Laboratory data

composition, source, static permittivity
"YAlO3 (perovskite, at microwave frequency)", lab-measured, 15.7
CdTe (at 1 kHz), lab-measured, 10.9